Experimental results

Q: What melting point has been measured for Ni?
A: 1446 °C.

Q: What melting point has been measured for FeSO4(H2O)7 (P21/c, melanterite)?
A: 64 °C.

Task: give the experimental result for Cs2MoO4.
Answer: melting point 957 °C

Q: What melting point has been measured for Hg2Br2 (tetragonal)?
A: 405 °C.

Q: What melting point has been measured for Re?
A: 3179 °C.

Q: What melting point has been measured for CaAl2Si2O8 (anorthite, triclinic)?
A: 1551 °C.

Task: give the experimental result for Rb2CdF4 (incongruent).
Answer: melting point 792 °C

Q: What melting point has been measured for KClO4?
A: 580 °C.

Q: What melting point has been measured for KOCN?
A: 315 °C.

Task: give the experimental result for NbGe2 (congruent).
Answer: melting point 1680 °C

Task: give the experimental result for Na3VO4.
Answer: melting point 1200 °C

Q: What melting point has been measured for Na2CO3(H2O)10?
A: 33 °C.